Experimental results

| compound | Vickers hardness [kgf/mm²], measured |
|---|---|
| Ag (electrodeposited) | 100 |
| MnO2 (pyrolusite, natural mineral, 100 g load, average perpendicular to fibres) | 76 |
| Rh (fcc, annealed) | 100 |
| Al0.1CoCrFeNi (polycrystal, annealed, untreated surface) | 212 |
| CaCO3 ((10-11) face, calcite, at 10 um indent diagonal) | 172 |
| W40Re40B20 (amorphous, metallic glass) | 2400 |
| VB2 (HV 0.05 (50 gf load)) | 2100 |
| CrN (film, typical hard coating on cutting tools, ±400) | 2300 |
| Mo0.947Re0.053 (300 K) | 158 |
| Zn (polycrystal, annealed bulk) | 20 |
| Fe0.9194Rh0.0806 (300 K) | 159 |
| WC (hexagonal) | 2700 |
| NbC (cubic, 298 K) | 2400 |
| ZrN (microhardness) | 1600 |
| NaClO3 (75 g load) | 117 |
| Ni (film, electrodeposited, Watts bath pH 2.0, annealed 430 C 15 min) | 63 |